Experimental results

According to lab measurements, (NH4)3La(SO4)3 (greatest principal value) has a refractive index of 1.594.